Experimental results

- Si ((110) face, clean reconstructed surface): ionisation energy (experimental) 5.3 eV
- Si (sum of gap and electron affinity): ionisation energy (experimental) 5.1 eV
- AlN (film, air-exposed epitaxial film, unchanged after sputter and anneal): ionisation energy (experimental) 9.5 eV